Laboratory data

compound	resistivity (measured) [μΩ cm]
In (face-centred tetragonal)	8.8
Au (99.9% pure, 373.15 K)	2.97
Nb0.96Ta0.04 (annealed, 293 K)	17
Ca (fcc)	3.7